formula	refractive index (lab-measured)
ZnO (film, at 550 nm)	2.1
Si (crystalline, long-wavelength, 2-5 um)	3.4
Al0.5In0.5P (at 615 nm)	3.1
Be(OH)2 (at 589 nm, behoite (β, orthorhombic), greatest principal value)	1.5
Mn3Al2Si3O12 (at 589 nm, spessartite garnet)	1.8
KHg(SCN)3 (at 589 nm, middle principal value)	1.8
H2O (ice, microwave (centimetre wavelengths), density 0.92 g/cm3, independent of temperature)	1.8
(NH4)2Zn(SO4)2(H2O)6 (at 589 nm, greatest principal value)	1.5
ZnSO4 (at 589 nm)	1.7
K2Na4Ca3Ti2Be4Si12O38 (Fddd, odintsovite, white light, least principal value)	1.6
Ga2O3H2O (orthorhombic)	1.8
Mg3F2SiO4 (at 589 nm, least principal value)	1.6
P2O5 (at 589 nm, in the basal plane)	1.5
Ca5(PO4)3F (at 589 nm, apatite, along c)	1.6
K2Fe(SO4)2(H2O)6 (at 656 nm, middle principal value)	1.5
CaCO3(H2O)6 (at 589 nm, ikaite, least principal value)	1.5
Ca5B12O23(H2O)9 (at 589 nm, priceite, middle principal value)	1.6
SiO2 (at 588.997 nm, quartz, absolute index (relative to vacuum), along c, 296 K)	1.6
Ca2Fe3(AsO4)3O2(H2O)3 (at 589 nm, arseniosiderite, in the basal plane)	1.9
PbO (at 670.8 nm, tetragonal (litharge), in the basal plane, 298 K)	2.7
BaFeSi4O10 (P4/ncc, at 589 nm, gillespite, synthetic, in the basal plane)	1.6
U(PO4)(OH)(H2O) (P212121, at 589 nm, lermontovite, middle principal value)	1.7
Ca5(PO4)3Cl (at 589 nm, chlorapatite, along c)	1.7
AlPO4(H2O)2 (Pbca, at 589 nm, variscite, least principal value)	1.6
Lu3Al5O12 (Ia-3d, at 589.3 nm, garnet)	1.8
Rb2Mn(SO4)2(H2O)6 (at 589.3 nm, middle principal value, 298 K)	1.5
Cr2O3 (R-3c, at 671 nm, eskolaite, mean refractive index)	2.5
Al(OH)3 (powder)	1.6
Ca2SiO4 (at 589 nm, I, monoclinic, least principal value)	1.7
Al2SiO5 (P-1, at 589 nm, kyanite, greatest principal value)	1.7
Li2S2O6(H2O)2 (at 589 nm, orthorhombic, middle principal value)	1.6
Na3AlF6 (at 589 nm, cryolite, monoclinic, middle principal value)	1.3